Yb has no band gap: it is a metal. YbAgGe has a band gap of 0 eV. It is a metal. Rh₂Y₃ is a metal ($E_g$ = 0 eV). With a band gap of about 0.72 eV, Cu₃YTe₃ is a semiconductor. For YMoB₄, the band gap is 0.28 eV. Ge₂Y has a band gap of 0 eV. It is a metal.